Experimental results

By experiment, one obtains for GaAs (7.7e+16 carriers per cm³, n-type, neutron-transmutation doped, compensated, annealed 830 C, Hall, 298 K) an electron mobility of 3960 cm²/(V s).
Measurements on ZnO (film, 2.6e+20 carriers per cm³, Al-doped, ALD film) yield an electron mobility of 30 cm²/(V s).